Measured properties

composition	Vickers hardness (lab-measured) [kgf/mm²]
Cr	220
Cr	230
Al2O3 (ceramic, sintered, density 3.8 g/cm3)	1600
SiC (ceramic, α, pressureless sintered, about 99% dense, 298 K)	2740
ThBe13 (approximate, annealed alloy series)	900
Pt0.848Ga0.152 (6 wt% Ga, solution-treated)	225
PbS0.7Te0.3 (approximate maximum of solid solution series)	150
Si3N4 (ceramic, sintered, approximate typical value)	1500
Ca5(PO4)3F (apatite)	536
Pd0.92Y0.08 (solid-solution alloy, at.% composition)	226
ZrC (fcc, HV0.05)	2800
WC (some W2C present)	2250